Th2C3 is a metal, with no band gap. SrC6 is a metal (Eg = 0 eV).